LuNi2B2C (I4/mmm, 298 K) by measurement -> unit cell a = 3.472 Å
NaCrS2 (R-3m, caswellsilverite) by measurement -> unit cell a = 3.55 Å, c = 19.5 Å
Ag3Pb4As4Sb7Mn2S24 (oyonite) by measurement -> unit cell a = 19.181 Å, b = 12.775 Å, c = 8.179 Å
La3B2N4 (orthorhombic) by measurement -> unit cell a = 3.634 Å
CaMg(CO3)2 (R-3, dolomite) by measurement -> unit cell a = 4.84 Å, c = 15.96 Å
YbEr2S4 (orthorhombic Yb3S4 type) by measurement -> unit cell a = 13 Å, b = 13.2 Å, c = 3.9 Å
Ni0.5Mg0.5Al2O4 (Fd-3m, powder, spinel, quenched from 1273 K, 294 K) by measurement -> unit cell a = 8.066 Å
(NH3OH)Br (solid, monoclinic) by measurement -> unit cell a = 7.29 Å, b = 6.13 Å, c = 8.04 Å
TcOF4 (monoclinic) by measurement -> unit cell a = 18.83 Å, b = 5.49 Å, c = 14.43 Å
Ca9.9(PO4)6Cl1.8 (hexagonal apatite, CaCl2-deficient chlorapatite, melt-grown, deficiency about 10-15%) by measurement -> unit cell a = 9.615 Å, c = 6.771 Å
Na0.6Ca0.4Al1.4Si2.6O8 (andesine) by measurement -> unit cell a = 8.155 Å
Na2SO4 (thenardite) by measurement -> unit cell a = 9.82 Å, b = 12.3 Å, c = 5.86 Å
NdPtGe2 (YIrGe2 type) by measurement -> unit cell a = 4.395 Å, b = 16.41 Å, c = 8.764 Å
Tm2Fe17N3 by measurement -> unit cell a = 8.58 Å, c = 8.47 Å
CaB6 (Pm-3m, CaB6 type) by measurement -> unit cell a = 4.16 Å
DyMnO2.94 (orthorhombic perovskite, quenched from 1400 C in air) by measurement -> unit cell a = 5.272 Å, b = 5.792 Å, c = 7.379 Å
SrTiO3 (perovskite, cubic perovskite cell) by measurement -> unit cell a = 3.92 Å
Al6Si2O13 (mullite, 298 K) by measurement -> unit cell a = 7.557 Å, b = 7.688 Å, c = 2.884 Å
LiHfSe2 (along c) by measurement -> unit cell c = 6.642 Å
TlCl (Pm-3m) by measurement -> unit cell a = 3.842 Å
Sb2Se3 (Sb2S3 type) by measurement -> unit cell a = 11.68 Å, b = 3.98 Å, c = 11.58 Å
KTi3TaO9 (orthorhombic, KTi3NbO9 type) by measurement -> unit cell a = 6.392 Å, b = 3.793 Å, c = 14.877 Å
SnO (PbO type) by measurement -> unit cell a = 3.81 Å
U2N3 (α, body-centred cubic) by measurement -> unit cell a = 10.678 Å
Ni3Sn (P63/mmc, LT, Mg3Cd type) by measurement -> unit cell c = 4.251 Å
Ni0.56Co0.09Mn0.20Al0.15 (film, A2, Heusler (doubled) cell, sputtered film annealed 1 h) by measurement -> unit cell a = 5.84 Å
(PbSe)0.99WSe2 (film, misfit layer compound, in-plane, WSe2 constituent sublattice) by measurement -> unit cell a = 3.31 Å
PtGe2 (C35) by measurement -> unit cell a = 6.18 Å, b = 5.76 Å, c = 2.908 Å
Ba7Nb3.92Mo1.08O20.04 (P-3m1, powder, 7H polytype, hydrated, 298 K) by measurement -> unit cell a = 5.864 Å, c = 16.536 Å
Sm2Fe3Si5 (P4/mnc, Sc2Fe3Si5 type) by measurement -> unit cell a = 10.47 Å, c = 5.55 Å
Ba8ZnTa6O24 (P63cm, 8H perovskite) by measurement -> unit cell a = 10.083 Å, c = 19.066 Å
HAl11O17 (P63/mmc, beta alumina, deuterated, exchanged from Ag beta alumina, 823 K) by measurement -> unit cell a = 5.622 Å, c = 22.61 Å